Laboratory data

Q: What melting point has been measured for Rb2MgF4?
A: 792 °C.

Task: give the experimental result for Ti5Si3 (P63/mcm, Mn5Si3 type).
Answer: melting point 2130 °C

Q: What melting point has been measured for Ba8Ga16Ge30 (type I clathrate)?
A: 960 °C.

Q: What melting point has been measured for Mg (P63/mmc, hcp)?
A: 651 °C.

Task: give the experimental result for Cl2 (solid).
Answer: melting point -102 °C

Q: What melting point has been measured for CsPbBi3Se6 (α, orthorhombic)?
A: 711 °C.

Task: give the experimental result for Si (diamond).
Answer: melting point 1420 °C

Task: give the experimental result for SO3 (α, under pressure, sublimes at 1 atm).
Answer: melting point 62 °C

Q: What melting point has been measured for Pd3Be2?
A: 1250 °C.

Q: What melting point has been measured for IrF6?
A: 44 °C.

Task: give the experimental result for Ag8GeS2Se4 (congruent).
Answer: melting point 910 °C

Task: give the experimental result for K0.45Na0.55BO2 (solid solution at melting minimum).
Answer: melting point 850 °C

Task: give the experimental result for Na2B4O7(H2O)10.
Answer: melting point 64 °C

Q: What melting point has been measured for NaF?
A: 1010 °C.

Q: What melting point has been measured for Nb2Be17?
A: 1750 °C.

Q: What melting point has been measured for BiCl3?
A: 230 °C.

Q: What melting point has been measured for Rb3ErF6 (congruent)?
A: 1030 °C.

Task: give the experimental result for TaF5.
Answer: melting point 95 °C

Task: give the experimental result for TiO (Fm-3m, γ (NaCl type), incongruent).
Answer: melting point 1750 °C

Q: What melting point has been measured for CaTl3 (incongruent)?
A: 524 °C.

Q: What melting point has been measured for BaF2?
A: 1350 °C.

Q: What melting point has been measured for Ba(OH)2?
A: 407 °C.

Task: give the experimental result for W5Si3.
Answer: melting point 2340 °C

Q: What melting point has been measured for In3SbTe2?
A: 568 °C.

Task: give the experimental result for HCl (solid, triple point).
Answer: melting point -114 °C

Task: give the experimental result for CdTe.
Answer: melting point 1100 °C

Q: What melting point has been measured for Mo0.835W0.165?
A: 2680 °C.

Task: give the experimental result for HBO2 (β (monoclinic), congruent, metastable phase).
Answer: melting point 201 °C

Q: What melting point has been measured for VN?
A: 2100 °C.

Q: What melting point has been measured for Al2O3 (corundum, impure natural mineral)?
A: 2050 °C.

Q: What melting point has been measured for Al2O3 (R-3c, α)?
A: 2050 °C.

Q: What melting point has been measured for V2O3?
A: 2000 °C.